Values from experiment

CrAs0.4Sb0.6 (P63/mmc, NiAs type) by measurement -> Néel temperature 400 K